Laboratory data

formula, source, superconducting temperature [K]
"YBa2Cu3O7 (film, epitaxial on SrTiO3)", measured, 90.3
Bi2Sr2CuO6, measured, 12
Bi1.6Pb0.4Sr2Ca2Cu3O10 (2223), measured, 110
"SrPd2Bi2 (P4/nmm, CaBe2Ge2 type)", measured, 2.2
LaFe0.89Co0.11AsO (1111-type), measured, 14
"Cr0.7Ir0.3 (P63/mmc, hcp)", measured, 0.76
YB6 (cubic), measured, 7.5
"Nb3.1Ga0.9 (Pm-3n, A15)", measured, 12
B2Ca0.67Pt3 (hP12 (B2BaPt3 type)), measured, 1.57
Tl, measured, 2.332
"Tl2Ba2Ca2Cu3O10 (I4/mmm, ceramic, Tl-2223, body-centered tetragonal, zero resistance, as-sintered in oxygen, nominal Tl1.6Ba2Ca2.4Cu3O10-d)", measured, 120.5
"Ba2CaCu2O6 (0212, highest reported, optimized doping, nominal formula)", measured, 90
MoC (cubic), measured, 14.3
"C (Fd-3m, film, diamond, B-doped, 3.7e21 B per cm3, onset, (111)-oriented polycrystalline)", measured, 8.7
"YBa2Cu3O6.84 (Pmmm, orthorhombic)", measured, 88
Ru0.55Rh0.45P, measured, 3.7
GdBaSrCu3O7, measured, 86
Th3Rh4Sn13 (cubic), measured, 1.9
"Mo0.274Re0.253Ru0.335Pd0.051Pt0.087 (P63/mmc, hcp)", measured, 4.91
"La4Sb3 (I-43d, anti-Th3P4 type)", measured, 0.25
YNi2B2C, measured, 15.5
"Bi2Sr2CaCu2O8 (film, dc sputtered, controlled oxidation)", measured, 88
"WTe2 (monolayer, Td, electrostatically doped, below 1e13 per cm2)", measured, 0.7
V3Ge (A15), measured, 6.1